Reported measurements

Fe2O3 (powder, γ, acicular particles) | lab-measured | Curie temperature 675 °C